formula, source, Vickers hardness [GPa]
"TiB2.8 (film, approximate composition, DC magnetron sputtered, 4.1 um on WC/Co, 0.15-0.3 N load)", measured, 51
"NbC (cubic, 300 to 700 K)", measured, 20
GaAs ((111) face), measured, 7
"Zr0.949Y0.051O1.974 (ceramic, tetragonal, 4.7 wt% yttria, 99% dense, 1 kg load, 15 s, 293 K)", measured, 13
C (diamond), measured, 90
"VC0.84 (ordered V6C5 domains 4.5 um, cooled at 9.5 K/s)", measured, 22.1
"Al2O3 (ceramic, grain size 5 um, 98% dense, 10 N load)", measured, 15
"Al2O3 (ceramic, α, sintered, 1 kg load, 15 s, 1273 K)", measured, 4
AgGe2P3, measured, 6.15
"TiN (ceramic, load 5 N, 98% dense, high-pressure sintered from 80 nm powder, 1173 K)", measured, 7.1
"UN (Fm-3m, ceramic, NaCl type)", measured, 4.8
Ti, measured, 2.5
Cr2GeC (polycrystal), measured, 2.5
"Si3N4 (ceramic, reaction-bonded, gas pressure sintered with Y2O3-MgO additives)", measured, 17.32
"BN (F-43m, polycrystal, cubic, nanopolycrystalline compact, 4.91 N load, corrected for indenter elastic deformation)", measured, 60.2
SiC, measured, 19
Ti3SiC2, measured, 6
"MgAl2O4 (Fd-3m, ceramic, spinel, 95.8% dense, 0.67 um grains, two-step sintered)", measured, 11.05
"YBa2Cu3O7 ((001) face, detwinned)", measured, 9.4
Fe3O4, measured, 4
"Ti3AlC2 (polycrystal, 97.23 wt% pure, spark plasma sintered)", measured, 5.26
Ti2AlC (steady state at high load), measured, 3
"Zr0.25Hf0.75NiSn0.975Bi0.025 (polycrystal, half-Heusler)", measured, 5.5
"Al2O3 (R-3c, ceramic, corundum, 99.9% purity, load 9.8 N)", measured, 17.5